{"formula": "SiC (P63mc, 4H, at 100 kHz to 1 MHz, along c, 298 K)", "source": "lab-measured", "static permittivity": 10.32}